## Sb2Te3
Lab-measured results
unit cell: a = 4.25 Å